Reported measurements

W (in vacuum, literature value used as reference) by measurement -> work function 4.67 eV
Ag by measurement -> work function 4.55 eV
K (film, bcc, layer deposited on W(110)) by measurement -> work function 2.55 eV
ThB6 (cubic, effective thermionic (Richardson) work function) by measurement -> work function 2.92 eV
Al ((100) face) by measurement -> work function 4.41 eV
W (Richardson plot work function, ribbon surface tilted 5 deg off (311)) by measurement -> work function 4.15 eV
ZnO by measurement -> work function 4.6 eV
Fe3O4 (magnetite, approximate value) by measurement -> work function 5.2 eV
Cs by measurement -> work function 1.86 eV
Lu (polycrystal, flagged as not well substantiated) by measurement -> work function 3.3 eV
Pb by measurement -> work function 3.95 eV
In2O3 (film, polycrystalline thin film) by measurement -> work function 5 eV
Th by measurement -> work function 3.73 eV
PrB6 (Richardson constant about 300 A/cm2K2) by measurement -> work function 3.46 eV
Nb ((100) face) by measurement -> work function 4.02 eV
SnO2 (film, 2.5% Mg-doped, spin-coated) by measurement -> work function 5.45 eV
GaAs (film, (001) face, c(4x4) reconstruction, Fermi level pinned) by measurement -> work function 4.85 eV
Ag by measurement -> work function 4.64 eV
Fe (Im-3m, (110) face, bcc) by measurement -> work function 5.05 eV
ZnO (film, polycrystalline thin film) by measurement -> work function 4.71 eV
W ((133) face) by measurement -> work function 4.68 eV
Au by measurement -> work function 5.5 eV
NiO by measurement -> work function 5.55 eV
W ((111) face) by measurement -> work function 4.37 eV